Reported measurements

As measured, V3Si (Pm-3n, A-15, nonirradiated) is found to have a superconducting temperature of 17 K.